Researchers measured CaMoO4 (powellite) and found that its density is 4.26 g/cm³.